As measured, Mo0.2Re0.2Ru0.2Ir0.2Pd0.2 (P63/mmc, hcp) is found to have a superconducting temperature of 1.6 K.